[experimental] As: cohesive energy = 69 kcal/mol
[experimental] Si (heat of formation of monatomic gas): cohesive energy = 105 kcal/mol
[experimental] Au (enthalpy of atomization at 300 K, 300 K): cohesive energy = 88 kcal/mol
[experimental] Te (hexagonal, atomization enthalpy at 298 K, 298 K): cohesive energy = 46 kcal/mol
[experimental] Cs (sublimation enthalpy at 298 K, 298 K): cohesive energy = 19.11 kcal/mol
[experimental] Cu (heat of sublimation to free atoms, 298 K): cohesive energy = 81.2 kcal/mol
[experimental] Ta (heat of sublimation at melting point): cohesive energy = 188.1 kcal/mol
[experimental] Ge (enthalpy of atomization at 298 K, 298 K): cohesive energy = 89.5 kcal/mol
[experimental] La (hexagonal, heat of sublimation): cohesive energy = 102 kcal/mol
[experimental] Rb (sublimation energy of the metal): cohesive energy = 18.6 kcal/mol
[experimental] Yb: cohesive energy = 36.4 kcal/mol
[experimental] Ag (standard sublimation enthalpy): cohesive energy = 66.8 kcal/mol
[experimental] InN: cohesive energy = 175.2 kcal/mol
[experimental] As (heat of atomization at 300 K or melting point, whichever lower): cohesive energy = 69 kcal/mol
[experimental] Ba (sublimation enthalpy at 298 K, 298 K): cohesive energy = 42 kcal/mol
[experimental] Al (298 K): cohesive energy = 78 kcal/mol